Measured properties

formula & method & Debye temperature [K] \\
\hline
Tl2Ba2Ca2Cu3O10 & experiment & 290 \\
Ni (from heat capacity at T near half the Debye temperature, calorimetric) & experiment & 440 \\
Be (from measurements near half the Debye temperature) & experiment & 940 \\
CdI2 (P-3m1, CdI2 type, Hill average of single-crystal elastic constants, elastic, 298 K) & experiment & 123.7 \\
C (Fd-3m, diamond, low-temperature limit, calorimetric) & experiment & 2219 \\
CsAu (Pm-3m, CsCl type, from recoil-free fraction relative to metallic Au, at 1 bar, 4.2 K) & experiment & 72 \\
Cr & experiment & 630 \\
Ti0.6Mo0.4 (Im-3m, bcc (β), calorimetric) & experiment & 365 \\
Ag (fcc, at T near the Debye temperature, diffraction) & experiment & 210 \\
CdTe (F-43m, sphalerite, 0 K) & experiment & 163 \\
NH4Br (CsCl type, diffraction, 298 K) & experiment & 164 \\
C (P63/mmc, graphite, along c) & experiment & 950 \\
NbNi2Al (Heusler) & experiment & 300 \\
TbB12 (diffraction) & experiment & 810 \\
NaCl (Fm-3m, NaCl type, from elastic data, elastic) & experiment & 289 \\
BeO (P63mc, bromellite, elastic) & experiment & 1274 \\
HBr (solid, for 0 to 14.5 K, calorimetric) & experiment & 92 \\
Ir (effective value at T near half the Debye temperature, calorimetric) & experiment & 290 \\
Si (room temperature fit, calorimetric, 298 K) & experiment & 625 \\
C (Fd-3m, diamond, fit to heat capacity over a wide temperature range, pre-1926 data, calorimetric) & experiment & 1860 \\
Os (P63/mmc, hcp, elastic) & experiment & 431 \\
Ba2YbAlO5 (ceramic, elastic) & experiment & 344.2 \\
Zr (P63/mmc, hcp, approximate value) & experiment & 260 \\
Co (P63/mmc, hcp, low-temperature limit (0 K), calorimetric) & experiment & 460 \\
B (effective value at T near half the Debye temperature, calorimetric) & experiment & 1220 \\
Zn (from mean-square displacement parallel to c, Debye-model fit, along c) & experiment & 149 \\
Hg (solid, calorimetric) & experiment & 75 \\
Nb (low-temperature limit) & experiment & 277 \\
CaWO4 (tetragonal, Hill average of measured adiabatic single-crystal elastic constants, elastic, 293 K) & experiment & 349.1 \\
MgO & experiment & 946 \\
V3Si (Pm-3n, A15, calorimetric, 293 K) & experiment & 500 \\
Zr (fit at T near theta/2, calorimetric) & experiment & 240 \\